[measured] Bi2Sr2CuO6 (equatorial, in CuO2 layers, for Cu-O, 300 K): bond length = 1.9 Å
[measured] NaHSeO4 (O acting as H-bond acceptor, for Se-O): bond length = 1.6 Å
[measured] Na2S2 (approximate, for S-S): bond length = 2.1 Å
[measured] WO2 (monoclinic distorted rutile (MoO2 type), short metal-metal distance in doublet, for W-W): bond length = 2.5 Å
[measured] CaAl2Si2O8 (anorthite, mean of four bonds, tetrahedral Al site m0i0, for Al-O): bond length = 1.7 Å
[measured] PdSb2 (Pa-3, pyrite type, for Sb-Sb, 298 K): bond length = 2.9 Å
[measured] Y3Fe5O12 (Ia-3d, garnet, octahedral a site, for Fe-O): bond length = 2 Å
[measured] Hg2PbI2S2 (P4/mbm, for Pb-S): bond length = 3 Å
[measured] Co8As3O16 (R-3m, cobalt aerugite, shortest As-O, tetrahedral As(2), for As-O): bond length = 1.7 Å
[measured] KH3(SeO4)2 (H2SeO4 group, O acting as H-bond acceptor, for Se-O): bond length = 1.6 Å
[measured] Gd (for Gd-Gd): bond length = 3.6 Å
[measured] Ti (P63/mmc, hcp, average of the two near distances, for Ti-Ti, 298 K): bond length = 2.9 Å